Q: What unit cell has been measured for Cu2Mg2(CO3)(OH)6(H2O)2 (callaghanite)?
A: a = 8.24 Å, b = 11.8 Å, c = 10.06 Å.